Measured properties

compound & method & density [g/cm³] \\
\hline
Ca3Al2Si3O12 (grossular, mean value for mineral) & experiment & 3.6 \\
Au & experiment & 19.36 \\
Ga2Te3 (690 K) & experiment & 5.409 \\
NaAl11O17 (P63/mmc, diaoyudaoite, measured specific gravity, natural mineral) & experiment & 3.3 \\
TaI5 (hexagonal, 298 K) & experiment & 5.8 \\
Ag2Se & experiment & 8 \\
Na2Mg(CO3)2 (288 K) & experiment & 2.729 \\
Ca3P2 (tetragonal, 288 K) & experiment & 2.51 \\
Ni(BF4)2(H2O)6 (printed as specific gravity) & experiment & 2.136 \\
AlN (P63mc, wurtzite, theoretical (full) density) & experiment & 3.26 \\
Ca3Mn4(OH)6(H2O)3(PO4)4 (C2/c, robertsite) & experiment & 3.13 \\
KCl (specific gravity) & experiment & 2 \\
LiNO3 (R-3c) & experiment & 2.38 \\
NaBr (initial density of shock-compression sample) & experiment & 3.16 \\
La2LiGe6 (C2/m, La2AlGe6 type, X-ray density) & experiment & 6.07 \\
Ca3Al2O6 (cubic, 298 K) & experiment & 3.04 \\
ZrSe2 (P-3m1) & experiment & 5.47 \\
InBr (298 K) & experiment & 4.96 \\
Na2SO4(H2O)10 (P21/c, mirabilite, measured specific gravity) & experiment & 1.49 \\
SrF2 & experiment & 4.2 \\
Pb6Bi2S9 (heyrovskyite) & experiment & 7.274 \\
ZrB2 (pore-free) & experiment & 6.1 \\
(NH4)2PtCl6 & experiment & 3.07 \\
Mn3Si (cubic) & experiment & 6.6 \\